Measured properties

Task: give the experimental result for ZrSiO4 (I41/amd, at 589 nm, zircon, in the basal plane).
Answer: refractive index 1.94

Task: give the experimental result for SiO2 (at 5000 nm, quartz, in the basal plane).
Answer: refractive index 1.417

Task: give the experimental result for Lu1.8Gd0.2SiO5 (Ce-doped).
Answer: refractive index 1.8

Q: What refractive index has been measured for CaMgSi2O6 (at 589 nm, diopside, least principal value)?
A: 1.6727.